Experimental results

Q: What activation energy of diffusion has been measured for LiTaO3 (effective, proton exchange in pyrophosphoric acid, for H, along c)?
A: 1 eV.

Task: give the experimental result for Pb (for Pb).
Answer: activation energy of diffusion 1 eV

Task: give the experimental result for Si (doubly negative vacancy component, for Si).
Answer: activation energy of diffusion 5.1 eV

Q: What activation energy of diffusion has been measured for Ni0.67Cr0.33 (fcc, for Ni, 1223 to 1573 K)?
A: 2.5 eV.

Q: What activation energy of diffusion has been measured for Ge (interstitial solute, for H)?
A: 0.38 eV.

Task: give the experimental result for ZnO (interstitial (nonaligned) Ag, ion implanted, for Ag, along c, 1123 to 1323 K).
Answer: activation energy of diffusion 1.6 eV

Q: What activation energy of diffusion has been measured for Ta (for N, 323 to 2273 K)?
A: 1.7 eV.

Task: give the experimental result for Ni (from jump frequency in dilute Ni alloys, for T, 125 to 160 K).
Answer: activation energy of diffusion 0.4 eV

Task: give the experimental result for Nd2O3 (polycrystal, oxygen pressure 0.04 to 0.4 atm, for O, 973 to 1273 K).
Answer: activation energy of diffusion 1.3 eV

Q: What activation energy of diffusion has been measured for Si (intrinsic, neutral-vacancy term, for Sb)?
A: 3.6 eV.

Q: What activation energy of diffusion has been measured for LuH0.05 (for H, 380 to 540 K)?
A: 0.57 eV.

Task: give the experimental result for Si (interstitial diffusion as singly charged ion, for Li).
Answer: activation energy of diffusion 0.63 eV